Laboratory data

S (given as specific gravity) | measured | density 2 g/cm³
Fe (listed as specific gravity) | measured | density 7.87 g/cm³
Ce (β, hexagonal, 298 K) | measured | density 6.749 g/cm³
Pb(OH)Cl (laurionite, specific gravity of mineral, 298 K) | measured | density 6.24 g/cm³